Laboratory data

[experimental] Er (low temperature; antiferromagnetic at higher temperature): magnetic order = ferromagnetic
[experimental] Y(Co0.85Al0.15)2: magnetic order = ferromagnetic
[experimental] UO2 (3k noncollinear, moments along <111>): magnetic order = antiferromagnetic
[experimental] Fe2O3 (R-3c, hematite, below Morin transition at 260 K): magnetic order = antiferromagnetic
[experimental] Fe0.7Mn0.3PO4 (Pnma, η (heterosite)): magnetic order = antiferromagnetic
[experimental] LuNiO3 (P21/c, distorted perovskite, monoclinic P21/n): magnetic order = antiferromagnetic
[experimental] LaMnO3 (ferromagnetic planes coupled antiferromagnetically): magnetic order = antiferromagnetic
[experimental] (NH4)2CuCl4(H2O)2 (P42/mnm, K2CuCl4·2H2O type): magnetic order = ferromagnetic
[experimental] CuCrRhSe4 (Fd-3m, spinel): magnetic order = ferromagnetic
[experimental] DyFeO3 (orthorhombic distorted perovskite, Fe spins slightly canted, weak ferromagnetism): magnetic order = antiferromagnetic
[experimental] Pd30Pt20Mn50 (film): magnetic order = antiferromagnetic
[experimental] Fe5GeTe2 (film, 12 nm thick, MBE grown): magnetic order = ferromagnetic
[experimental] SmMn2Si2 (I4/mmm, polycrystal, ThCr2Si2 type, below about 35 K, antiferromagnetic above): magnetic order = ferromagnetic
[experimental] NaFeAs: magnetic order = antiferromagnetic
[experimental] NiCl2(H2O)2: magnetic order = antiferromagnetic
[experimental] Mn (complex magnetic structure): magnetic order = antiferromagnetic
[experimental] Sr2MnWO6: magnetic order = antiferromagnetic
[experimental] ErMnO3 (P63cm, hexagonal): magnetic order = antiferromagnetic
[experimental] Sm2Fe17N3 (R-3m, rhombohedral, Th2Zn17 type): magnetic order = ferromagnetic
[experimental] FeRh (Pm-3m, low-temperature state; first-order transition to ferromagnetic near 350 K): magnetic order = antiferromagnetic
[experimental] PrNi3: magnetic order = ferromagnetic
[experimental] Gd2PdSi3 (P6/mmm, AlB2-derived hexagonal, low temperature, low field): magnetic order = antiferromagnetic
[experimental] BiCoO3 (powder, tetragonal, C-type): magnetic order = antiferromagnetic
[experimental] IrMnSb (F-43m, C1_b half-Heusler): magnetic order = ferromagnetic
[experimental] Tm (below 32 K, zero field): magnetic order = ferrimagnetic
[experimental] Fe2O3 (with parasitic ferromagnetism): magnetic order = antiferromagnetic
[experimental] La2CoMnO6 (double perovskite, B-site ordered): magnetic order = ferromagnetic
[experimental] Mn2N0.98 (Pbcn, ζ, α-PbO2 type, noncollinear): magnetic order = antiferromagnetic
[experimental] FeNb3S6 (Fe1/3NbS2, ordered Fe intercalated in 2s-NbS2): magnetic order = antiferromagnetic
[experimental] Co2TaAl: magnetic order = ferromagnetic
[experimental] Tb3Co11B4: magnetic order = ferrimagnetic
[experimental] Mn3PtN: magnetic order = antiferromagnetic